compound & method & activation energy of diffusion [eV] \\
\hline
Si (positive-defect contribution to intrinsic diffusivity, for Ga) & experiment & 3.92 \\